Task: give the experimental result for MnO (Fm-3m, rocksalt, 298 K).
Answer: zone-centre LO phonon 550 cm⁻¹

Task: give the experimental result for SrCl2 (Fm-3m, fluorite).
Answer: zone-centre LO phonon 228 cm⁻¹

Q: What zone-centre LO phonon has been measured for GaAs?
A: 293 cm⁻¹.

Task: give the experimental result for LiF (Fm-3m, NaCl type).
Answer: zone-centre LO phonon 685 cm⁻¹

Q: What zone-centre LO phonon has been measured for AlN (P63mc, wurtzite, E1, 300 K)?
A: 912 cm⁻¹.

Task: give the experimental result for BaF2 (Fm-3m, fluorite, 100 K).
Answer: zone-centre LO phonon 333 cm⁻¹

Q: What zone-centre LO phonon has been measured for CdSe (bulk)?
A: 210 cm⁻¹.

Task: give the experimental result for MgO (from zero of dielectric function, 950 K).
Answer: zone-centre LO phonon 720 cm⁻¹

Q: What zone-centre LO phonon has been measured for CdS (P63mc, wurtzite, A1 (E parallel to c))?
A: 305 cm⁻¹.

Q: What zone-centre LO phonon has been measured for NiO?
A: 580 cm⁻¹.

Task: give the experimental result for SiC (F-43m, film, 3C, epitaxial film on 4H-SiC, 532 nm excitation, 298 K).
Answer: zone-centre LO phonon 971 cm⁻¹

Task: give the experimental result for CdS0.27Se0.73 (A1, upper of two modes, along c).
Answer: zone-centre LO phonon 287 cm⁻¹

Q: What zone-centre LO phonon has been measured for GaN (film, A1, along c)?
A: 734 cm⁻¹.

Task: give the experimental result for GaAs (semi-insulating, Cr-compensated, 298 K).
Answer: zone-centre LO phonon 296 cm⁻¹

Q: What zone-centre LO phonon has been measured for GaP (300 K)?
A: 403 cm⁻¹.

Task: give the experimental result for CdTe (polished on cloth, 293 K).
Answer: zone-centre LO phonon 166 cm⁻¹

Q: What zone-centre LO phonon has been measured for GaN (P63mc, film, wurtzite, E1, 2 um film on sapphire, 298 K)?
A: 743 cm⁻¹.

Q: What zone-centre LO phonon has been measured for RbCl?
A: 171 cm⁻¹.

Q: What zone-centre LO phonon has been measured for NaBr?
A: 209 cm⁻¹.

Task: give the experimental result for RbI (Fm-3m, NaCl structure, 298 K).
Answer: zone-centre LO phonon 99 cm⁻¹

Q: What zone-centre LO phonon has been measured for CuCl?
A: 220 cm⁻¹.

Q: What zone-centre LO phonon has been measured for Mn0.3Cd0.7Te (F-43m, zincblende, LO2, MnTe-like mode of two-mode alloy, 77 K)?
A: 203 cm⁻¹.

Task: give the experimental result for BP (film, cubic (c-BP), polycrystalline film on Si, 6 sccm PH3, annealed at 1150 °C, residual stress).
Answer: zone-centre LO phonon 825 cm⁻¹

Q: What zone-centre LO phonon has been measured for Al0.15Ga0.85N (film, A1, along c)?
A: 762 cm⁻¹.

Task: give the experimental result for InSb0.996Bi0.004 (film, InSb-like mode, approximate peak position, LPE layer, 298 K).
Answer: zone-centre LO phonon 190 cm⁻¹

Task: give the experimental result for GaN (P63mc, wurtzite, E1, 298 K).
Answer: zone-centre LO phonon 749 cm⁻¹

Task: give the experimental result for Si.
Answer: zone-centre LO phonon 526 cm⁻¹

Q: What zone-centre LO phonon has been measured for KBr?
A: 163 cm⁻¹.

Task: give the experimental result for ZnS0.072Se0.928 (upper of two LO modes).
Answer: zone-centre LO phonon 306 cm⁻¹

Q: What zone-centre LO phonon has been measured for CdS (P63mc, wurtzite, E1, in the basal plane, 25 K)?
A: 307 cm⁻¹.

Q: What zone-centre LO phonon has been measured for GaSb?
A: 233 cm⁻¹.

Q: What zone-centre LO phonon has been measured for PbTe (polycrystal, ball-milled and sintered, cold-pressed pellet)?
A: 100 cm⁻¹.